Reported measurements

composition, source, diffusion prefactor D0 [cm²/s]
"Co (low-temperature term of two-exponential fit; ferromagnetic Q(1+0.032s^2), for Co, 923 to 1743 K)", measured, 0.15